GaAs (F-43m, zinc blende, for Cd, 1141 to 1422 K) | measured | activation energy of diffusion 56 kcal/mol
Ti (β (bcc), self-diffusion, for Ti) | measured | activation energy of diffusion 31.3 kcal/mol
V (for Ta, 1373 to 2073 K) | measured | activation energy of diffusion 71.98 kcal/mol
Nb0.8U0.2 (polycrystal, for U, 1823 to 2073 K) | measured | activation energy of diffusion 67 kcal/mol
Ag0.9858Sb0.0142 (for Ag, 823 to 1173 K) | measured | activation energy of diffusion 42 kcal/mol
Si (for Ga, 1403 to 1631 K) | measured | activation energy of diffusion 95 kcal/mol
CuZn (β, beta brass, for Zn) | measured | activation energy of diffusion 22.8 kcal/mol
Fe (Im-3m, polycrystal, α, for Cu, 923 to 1023 K) | measured | activation energy of diffusion 58.38 kcal/mol
Nb (for Ta) | measured | activation energy of diffusion 99.3 kcal/mol
AgMg (β, for Ag, 823 to 1074 K) | measured | activation energy of diffusion 45.1 kcal/mol
Pd (polycrystal, for Fe, 1373 to 1523 K) | measured | activation energy of diffusion 62.1 kcal/mol
Zn (for Zn) | measured | activation energy of diffusion 22.35 kcal/mol
Ag0.7Zn0.3 (polycrystal, for Zn, 773 to 973 K) | measured | activation energy of diffusion 35.2 kcal/mol
Fe (Fm-3m, fcc, interstitial diffusion, for H) | measured | activation energy of diffusion 10.3 kcal/mol
Cu (infinite dilution, for Ag) | measured | activation energy of diffusion 46.5 kcal/mol
Ni (polycrystal, for Fe, 1213 to 1373 K) | measured | activation energy of diffusion 61 kcal/mol
Ni0.515Al0.485 (for Co, 1323 to 1623 K) | measured | activation energy of diffusion 59.9 kcal/mol
Sn (for Hg, along [110], 448 to 505 K) | measured | activation energy of diffusion 26.8 kcal/mol
Cd (for Cd, in the basal plane) | measured | activation energy of diffusion 19.1 kcal/mol
Fe0.8Pd0.2 (polycrystal, for Fe, 1373 to 1523 K) | measured | activation energy of diffusion 64.9 kcal/mol
Bi (anisotropy disputed by later work, for Bi, along c, 483 to 543 K) | measured | activation energy of diffusion 31 kcal/mol
Co0.493Al0.507 (Pm-3m, B2, for Co, 1273 to 1573 K) | measured | activation energy of diffusion 65 kcal/mol
Ag (dilute impurity, for Sn) | measured | activation energy of diffusion 39.3 kcal/mol
Fe0.527Al0.473 (Pm-3m, B2, for Co, 1173 to 1423 K) | measured | activation energy of diffusion 79 kcal/mol
Zr0.85Ca0.15O1.85 (Fm-3m, fluorite, for O) | measured | activation energy of diffusion 29 kcal/mol
UO2 (polycrystal, for Pu, 1473 to 1773 K) | measured | activation energy of diffusion 97.3 kcal/mol
Zr (polycrystal, β, for Sn) | measured | activation energy of diffusion 39 kcal/mol
ZrO2 (interdiffusion, for O, 1148 to 1323 K) | measured | activation energy of diffusion 28.4 kcal/mol
Sn (for Hg, along c, 447 to 499 K) | measured | activation energy of diffusion 25.3 kcal/mol
InAs (F-43m, zinc blende, for S, 873 to 1173 K) | measured | activation energy of diffusion 50.7 kcal/mol
Zr (polycrystal, β, for Ag, 1224 to 1463 K) | measured | activation energy of diffusion 32.7 kcal/mol
U0.59Zr0.41 (polycrystal, for U, 1173 to 1338 K) | measured | activation energy of diffusion 58.6 kcal/mol